Experimental results

[measured] Gd0.5Y0.5 (P63/mmc, hcp): magnetic order = antiferromagnetic